Measured properties

[experimental] B (β-rhombohedral): density = 2.35 g/cm³
[experimental] EuGeS3 (triclinic, experimental density): density = 4.22 g/cm³
[experimental] B2O3 (amorphous, 273 K): density = 1.8766 g/cm³
[experimental] Os (given as specific gravity): density = 22.7 g/cm³
[experimental] Ru (P63/mmc, hcp, 293 K): density = 12.18 g/cm³
[experimental] Ag3HgPbSbTe5 (mazzettiite, orthorhombic, calculated from X-ray cell): density = 9.04 g/cm³
[experimental] Cs3Bi (Fd-3m, cubic, calculated from crystal structure): density = 5.01 g/cm³
[experimental] Ca2Al2.60Fe0.40Si3O12(OH) (P21/m, epidote): density = 3.392 g/cm³
[experimental] Gd3Fe5O12 (Ia-3d, garnet): density = 6.436 g/cm³
[experimental] Ba(OH)2(H2O)1: density = 3.74 g/cm³
[experimental] Al2PO4(OH)3 (augelite): density = 2.704 g/cm³
[experimental] Hg2SnSe4 (I-4, thiogallate (defect chalcopyrite), directly measured density): density = 7.03 g/cm³